The valence and conduction bands of PdP2 are separated by 0.65 eV. PrFe4P12 is a metallic conductor, and has no bandgap.